Reported measurements

## Ag (273 to 1173 K)
Experimental results
linear thermal expansion coefficient: 22.4 10⁻⁶/K

## SiO2 (quartz, along c)
Experimental results
linear thermal expansion coefficient: 7.5 10⁻⁶/K